compound, source, temperature slope of the gap [meV/K]
GaSb (at Gamma), experimental, -0.41
"ZnSe (F-43m, zincblende, direct gap)", experimental, -0.45
"GaP (of the direct gap, not the fundamental indirect gap)", experimental, -0.45
"InSb (F-43m, zincblende)", experimental, -0.29
"CdInTe2 (tetragonal (β), thermal gap, conductivity and Hall)", experimental, -0.254
"GaAs (slope of Varshni fit to measured gap, 300 K)", experimental, -0.45
AlSb, experimental, -0.4
HgTlS2 (absorption edge shift), experimental, -0.246
"Bi2Te3 (optical absorption edge, 77 to 300 K)", experimental, -0.095
Hg0.84Cd0.16Te, experimental, 0.4
"AlAs (zincblende, 300 K)", experimental, -0.4
AgGaGe4Se10 (100 to 300 K), experimental, -1.05
"CdSnAs2 (photoconductivity, 300 K)", experimental, -0.23
"CdS (from shift of photoconductive peak, photoconductivity peak shift, 100 to 400 K)", experimental, -0.52
Si, experimental, -0.22
"PbTe (at L, approximate)", experimental, 0.4
Ge, experimental, -0.45
"Si (indirect gap to (100) minima, approximate)", experimental, -0.25
"CuCl (slope of longitudinal Z3 exciton energy, four wave mixing, 20 to 105 K)", experimental, 0.29
Ge (300 K), experimental, -0.39
"GaSb (direct, zone-centre minimum)", experimental, -0.35
"ZnS (F-43m, sphalerite)", experimental, -0.53
CuInSe2 (tetragonal), experimental, -0.15
BiSBr, experimental, -0.76